Measured properties

composition & method & elastic constant C25 [GPa] \\
\hline
KAlSi3O8 (orthoclase, natural mineral, first of two data sets) & experiment & -5.9 \\
MgSiO3 (ilmenite) & experiment & -24 \\
CaSO4(H2O)2 (gypsum, 298 K) & experiment & 3.1 \\